Values from experiment

Task: give the experimental result for CoO.
Answer: Young's modulus 170 GPa

Q: What Young's modulus has been measured for Mg2Al4Si5O18 (cordierite)?
A: 132 GPa.

Q: What Young's modulus has been measured for Mo (bcc, 1366 K)?
A: 276 GPa.

Task: give the experimental result for Ca.
Answer: Young's modulus 20.6 GPa

Q: What Young's modulus has been measured for Dy (hcp)?
A: 63.1 GPa.

Q: What Young's modulus has been measured for CaF2 (Fm-3m, fluorite, along [111])?
A: 92 GPa.

Task: give the experimental result for Cu (298 K).
Answer: Young's modulus 127 GPa

Q: What Young's modulus has been measured for Si3N4 (ceramic, bearing-grade ceramic, sample B, bulk density 3.203 g/cm3)?
A: 309.6 GPa.